Reported measurements

- FeTiO3: Curie-Weiss temperature (lab-measured) 23 K